Laboratory data

KTa0.65Nb0.35O3 (paraelectric cubic phase) | measured | refractive index 2.29
Ca(Al2Si7O18)(H2O)6 (at 589 nm, heulandite, single value) | measured | refractive index 1.49
CaMgFe(PO4)2(OH)(H2O)4 (at 589 nm, segelerite) | measured | refractive index 1.635
FeCO3 (R-3c, calcite type, geometric mean of ordinary (twice) and extraordinary indices) | measured | refractive index 1.789
HgCl (I4/mmm, at 535 nm, calomel, along c) | measured | refractive index 2.713
SiO2 (amorphous, film, at 633 nm, ion beam sputtered, no ion assist) | measured | refractive index 1.4742
BaTiO3 (perovskite, ferroelectric, along c) | measured | refractive index 2.36
CaAl4Si2O10(OH)2 (at 589 nm, margarite, least principal value) | measured | refractive index 1.634
Pb(AlO2)2 (at 589 nm, middle principal value) | measured | refractive index 1.91
H2Ca5(AsO4)4(H2O)5 (at 589 nm, least principal value) | measured | refractive index 1.613
Na2TiF6 (at 589 nm, middle principal value) | measured | refractive index 1.419
Li2S2O6(H2O) (at 589 nm, least principal value) | measured | refractive index 1.5487
Al2O3 (at 589 nm, corundum, natural, greatest principal value) | measured | refractive index 1.77
Nd0.1Y0.9Al3(BO3)4 (at 589.3 nm, in the basal plane) | measured | refractive index 1.7769
CsTi(SO4)2(H2O)12 (at 589 nm) | measured | refractive index 1.4736
SiO2 (at 2000 nm, along c) | measured | refractive index 1.5291
K0.02Na0.6Ca0.38Al1.38Si2.62O8 (at 589 nm, plagioclase, natural, unheated, least principal value) | measured | refractive index 1.5463
K2Cr2O7 (at 589 nm, least principal value, 298 K) | measured | refractive index 1.7202
Na0.48Ca0.52Fe0.48Mg0.52Si2O6 (at 589 nm, clinopyroxene, synthetic aegirine-diopside solid solution, least principal value) | measured | refractive index 1.727
GaSb (extrapolated to infinite wavelength) | measured | refractive index 3.74
K (at 665 nm) | measured | refractive index 0.066
FeWO4 (at 589 nm, least principal value) | measured | refractive index 2.255
KTa0.65Nb0.35O3 (at 546 nm, tetragonal (4mm), along c) | measured | refractive index 2.27
KI (Fm-3m, n infinity, electronic long-wavelength limit) | measured | refractive index 1.629